The accepted value for the band gap of BGGS (BaGa2GeS6) is around 3.26 eV. With a band gap of 2.41 eV, Cd2Hg2Br2S2 is a semiconductor.